Task: give the experimental result for FeAsO4(H2O)3.5 (kankite, calculated from X-ray cell).
Answer: density 2.732 g/cm³

Task: give the experimental result for Mo2B.
Answer: density 9.1 g/cm³

Q: What density has been measured for S (monoclinic, 368.55 K)?
A: 1.93 g/cm³.

Q: What density has been measured for SmF2 (Fm-3m, CaF2 type)?
A: 6.16 g/cm³.

Task: give the experimental result for GeO2 (quartz).
Answer: density 4.28 g/cm³

Task: give the experimental result for Ga (α, orthorhombic, 293 K).
Answer: density 5.907 g/cm³

Q: What density has been measured for NbC?
A: 7.85 g/cm³.

Task: give the experimental result for HfB2 (hexagonal, theoretical density).
Answer: density 11.19 g/cm³

Task: give the experimental result for Ru (P63/mmc, hcp, 293 K).
Answer: density 12.36 g/cm³

Q: What density has been measured for NbC?
A: 7.82 g/cm³.

Task: give the experimental result for Sb (R-3m, A7).
Answer: density 6.688 g/cm³

Q: What density has been measured for OsAsS (P21/c, arsenopyrite type, 298 K)?
A: 10.07 g/cm³.